Laboratory data

composition, source, unit cell
"Mn3Si (Fm-3m, powder, DO3)", experimental, a = 5.73 Å
"Bi2Pb0.3Sr2Ca2Cu2.8Co0.2O10.2434 (ceramic, Bi-2223, nominal composition, sample also contains Bi-2212)", experimental, "a = 5.45 Å, b = 5.36 Å, c = 37.15 Å"
"La (P63/mmc, dhcp, along a)", experimental, a = 3.77 Å
CaHPO4(H2O)2 (brushite), experimental, b = 15.15 Å
LaGaO3 (orthorhombic), experimental, "a = 5.49 Å, b = 5.53 Å, c = 7.78 Å"
"Zn2In2S5 (hexagonal, polytype IIIa)", experimental, c = 46.27 Å
NbI5 (monoclinic), experimental, "a = 10.58 Å, b = 6.58 Å, c = 13.88 Å"
"TmTe2 (P4/nmm, Cu2Sb type)", experimental, "a = 4.24 Å, c = 8.83 Å"